formula & method & density [g/cm³] \\
\hline
B2O3 (B2O3-I (hexagonal)) & experiment & 2.56 \\
MgAl2O4 (spinel, specific gravity of mineral) & experiment & 3.55 \\
Zr0.5Nb0.5C (cubic) & experiment & 7.3 \\
ScB2 (hexagonal, theoretical density) & experiment & 3.67 \\
NaAl2(Si3AlO10)(OH)2 (paragonite) & experiment & 2.9 \\
CuBr & experiment & 5.1 \\
(NH4)2Mg(SO4)2(H2O)6 (boussingaultite) & experiment & 1.722 \\
CaAl4Si2O10(OH)2 (margarite) & experiment & 3.03 \\